Laboratory data

Fe0.907O (wustite, at constant composition, vacancy migration only, for Fe) by measurement -> activation energy of diffusion 29.7 kcal/mol
Ni0.8Mo0.2 (polycrystal, for Mo, 1223 to 1573 K) by measurement -> activation energy of diffusion 50.3 kcal/mol
Rh0.7W0.3 (interdiffusion, for Rh, 1573 to 2073 K) by measurement -> activation energy of diffusion 43.4 kcal/mol
Mg2SiO4 (forsterite, for Si) by measurement -> activation energy of diffusion 90 kcal/mol